{"formula": "Ni (fcc)", "source": "lab-measured", "bulk modulus [GPa]": 186}
{"formula": "SnTe (cubic, from single-crystal elastic constants, 80 K)", "source": "lab-measured", "bulk modulus [GPa]": 45.7}
{"formula": "ZnGa2O4 (spinel)", "source": "lab-measured", "bulk modulus [GPa]": 233}
{"formula": "KBr0.22I0.78 (Fm-3m, rock salt, adiabatic, from single-crystal constants, 300 K)", "source": "lab-measured", "bulk modulus [GPa]": 12.27}
{"formula": "Al2O3 (R-3c, corundum, ruby)", "source": "lab-measured", "bulk modulus [GPa]": 257}
{"formula": "Si", "source": "lab-measured", "bulk modulus [GPa]": 102}
{"formula": "NaF (from measured single-crystal elastic constants, 300 K)", "source": "lab-measured", "bulk modulus [GPa]": 48.5}
{"formula": "MgO (Fm-3m, powder, periclase, isothermal)", "source": "lab-measured", "bulk modulus [GPa]": 156}